The accepted value for the bandgap of Sr4Ta2O9 is 4.81 eV.

How wide is the bandgap in Sr3AlSb3? It's about 0.7 eV.